DyAl2 (relative to Dy2O3, measured above 4.2 K, for Dy) by measurement -> isomer shift 0.55 mm/s
Fe0.5Mn0.5WO4 (wolframite, against metallic Fe; octahedral Fe2+, for Fe, 298 K) by measurement -> isomer shift 1.1 mm/s